Experimental results

compound & method & electron mobility [cm²/(V s)] \\
\hline
Ga0.47In0.53As (film, n-type, Se-doped 1e16 to 1e18 cm-3, on semi-insulating InP:Fe, 300 K) & experiment & 11000 \\
KBr (zone-refined, highest value, at unspecified low temperature) & experiment & 130000 \\
In6Sb5Te (8e+18 carriers per cm³, n-type, 300 K) & experiment & 1200 \\
GaP (F-43m, zincblende, 77 K) & experiment & 3000 \\
HgS (cinnabar, in the basal plane) & experiment & 10 \\
Ge (7.7e+18 carriers per cm³, n-type, P-doped, Hall, 4.2 K) & experiment & 940 \\
GaAs (4.9e+17 carriers per cm³, n-type, neutron transmutation doped, compensated, annealed 830 C, Hall, 298 K) & experiment & 3110 \\
Hg0.8Cd0.2Te (polycrystal, 1e+17 carriers per cm³, n-type) & experiment & 8000 \\
ZnO (film, V-doped, polycrystalline, sputtered in 0.3% H2/Ar, peak value, Hall) & experiment & 42 \\
SiC (P63mc, 4H) & experiment & 947 \\
ZnO (film, 6.7e+19 carriers per cm³, Ga-doped 7.2 at%, epitaxial, 60 nm thick, Hall, 4.2 K) & experiment & 38 \\
In2O3 (film, 6.4e+20 carriers per cm³, doped with 10 wt% SnO2, degenerate n-type, 390 nm film) & experiment & 15 \\
GaN (film, n-type, as-implanted with 1e15 cm-2 Be, unannealed, Hall, 298 K) & experiment & 63 \\
HgSe & experiment & 18000 \\
C (Fd-3m, diamond, peak value, 80 K) & experiment & 9000 \\
SnSe & experiment & 300 \\
ZnSe (300 K) & experiment & 260 \\
InP (1.3e+16 carriers per cm³, undoped, n-type, LEC-grown, Hall) & experiment & 3745 \\
Ce3S4 (298 K) & experiment & 3.1 \\
In2O3 (1.3e+19 carriers per cm³, n-type, Hall, 298 K) & experiment & 66 \\
CdS (film, mean value, evaporated film, Hall) & experiment & 3 \\
Al0.65Ga0.35N (film, 2.5e+19 carriers per cm³, n-type, Si-doped, isoelectronic In co-doping) & experiment & 22 \\
InSb (purest material, drift, 300 K) & experiment & 80000 \\
GaAs (purest material, drift, 300 K) & experiment & 9200 \\